CrSO4(H2O)6 (for Cr, 300 K) by measurement -> effective paramagnetic moment 4.82 μB
K2MnCl6 (Fm-3m, powder, K2PtCl6 type, from single susceptibility value, for Mn, 293 K) by measurement -> effective paramagnetic moment 3.89 μB
Cs2OsBr6 (for Os, 298 K) by measurement -> effective paramagnetic moment 1.52 μB
Er (polycrystal, per Er atom, for Er) by measurement -> effective paramagnetic moment 9.82 μB
K2TcBr6 (for Tc) by measurement -> effective paramagnetic moment 3.94 μB
La0.83Sr0.13MnO2.98 (rhombohedral perovskite, enhanced above spin-only value, attributed to superparamagnetic clusters, for Mn) by measurement -> effective paramagnetic moment 5.61 μB
PuF4 (Curie-Weiss fit, for Pu, 200 to 450 K) by measurement -> effective paramagnetic moment 2.4 μB
Mn0.005Au0.995 (spin-glass alloy, clusters may enhance moment, for Mn) by measurement -> effective paramagnetic moment 7 μB